Laboratory data

| composition | core-level binding energy [eV], measured |
|---|---|
| KIO3 (2p3/2, charging-corrected, relative to vacuum, for K) | 298.1 |
| Ni2O3 (Ni 2p3/2, for Ni) | 856.9 |
| MnBi4Te7 (3d5/2, for Te) | 572.26 |
| NiO (2p3/2, for Ni) | 854.6 |
| KI (3p, for K) | 19.3 |
| La (3d5/2, for La) | 835.8 |
| Pd (3d5/2, lower-binding-energy of two surface/bulk components, for Pd) | 334.35 |
| Fe2SiO4 (O 1s, for O) | 532.5 |
| HfO2 (4p1/2, for Hf) | 437 |
| Si ((001) face, 2p peak, clean n-type surface, for Si) | 99.7 |
| Cd (4s1/2, for Cd) | 108 |
| Y (3d5/2, for Y) | 155.8 |
| BiOCl (powder, tetragonal, 2p1/2, for Cl) | 199.4 |
| Zr (3p1/2, for Zr) | 345 |
| MnS (α, 2p3/2, for Mn) | 641.9 |
| LiOH (film, 1s, component of mixed surface layer on Li, LiFSI electrolyte, for O) | 532.4 |
| (NH4)4Zn(OH)6Mo6O18(H2O)4 (3d5/2, C 1s = 285 eV, sample at least partially dehydrated, for Mo) | 233.1 |
| Cs2O (3d5/2, for Cs) | 725.1 |
| TiO2 (amorphous, film, 2p1/2, hydrated surface film on NiTi, for Ti) | 464.85 |
| K3Cr(CN)6 (2p1/2, for Cr) | 586 |
| Sb (3d3/2, for Sb) | 537 |
| RbBr (3p1/2, for Rb) | 247.4 |
| BaHf0.5Ti0.5O3 (Pm-3m, film, cubic perovskite, O 1s, for O) | 530.5 |
| Ni2O3 (O 1s, average of database entries, for O) | 531.6 |
| U (4f7/2, approximate value, for U) | 376.5 |
| HgTe (4d3/2, relative to valence band top, for Te) | 41.1 |
| Sm (4d, multiplet-split, for Sm) | 129 |
| WO3 (film, hexagonal, 4f5/2, C 1s reference 284.6 eV, for W) | 38.11 |
| SnO2 (3d3/2, for Sn) | 494 |
| Cu (2p3/2, for Cu) | 932.2 |
| Th (5p1/2, for Th) | 233.8 |
| Rb (4p1/2, for Rb) | 16.3 |